As measured, KMgCl3 (orthorhombic perovskite, Pbnm setting) is found to have a unit cell of a = 6.95 Å, b = 6.97 Å, c = 9.92 Å. As measured, Ca5(PO4)3F (powder, fluorapatite) is found to have a unit cell of a = 9.37 Å, c = 6.88 Å. K2Cr2O7 (lopezite) was studied experimentally, and its unit cell equals a = 7.5 Å, b = 13.4 Å, c = 7.38 Å. As measured, Al (99.996% purity, 293 K) is found to have a unit cell of a = 4.05 Å. As measured, CoTiF6 (R-3c, VF3 type) is found to have a unit cell of a = 5.24 Å, c = 13.48 Å. As measured, LiTa3O8 (M (intermediate-temperature)) is found to have a unit cell of a = 9.42 Å, b = 11.54 Å, c = 5.05 Å. As measured, ScFe2 (P63/mmc, MgNi2 type (C36)) is found to have a unit cell of a = 4.97 Å, c = 16.29 Å. S was studied experimentally, and its unit cell equals a = 10.44 Å.